Experimental results

## Mo0.797Re0.203 (77 K)
Experimental results
Vickers hardness: 383 kgf/mm²

## Au (soft state, 99.9% purity)
Experimental results
Vickers hardness: 20 kgf/mm²

## AgAuTe4 (sylvanite)
Experimental results
Vickers hardness: 110 kgf/mm²

## Pd (99.9% purity, 773 K)
Experimental results
Vickers hardness: 39 kgf/mm²